[lab-measured] Nb2O5: density = 4.5 g/cm³
[lab-measured] Mn3O4 (298 K): density = 4.9 g/cm³
[lab-measured] LaC2 (β, cubic): density = 5 g/cm³
[lab-measured] InGaZnO4 (amorphous, film): density = 5.9 g/cm³